Values from experiment

Measurements on SiO2 (at 2000 nm, crystalline, along c) yield a refractive index of 1.53.

Measurements on Ca2FeSi2O7 (P-421m, at 589 nm, iron åkermanite, along c) yield a refractive index of 1.673.